Laboratory data

composition & method & solid solubility [per cm³] \\
\hline
SiC (solubility limit, for B) & experiment & 2.5e+20 \\
Si (maximum, for Li, 1473 K) & experiment & 6.5e+19 \\
Si (near melting point, approximate, from Arrhenius fit to measurements, for H) & experiment & 4e+16 \\
SiC (P63mc, 6H, at above 2500 C, for B) & experiment & 2.5e+20 \\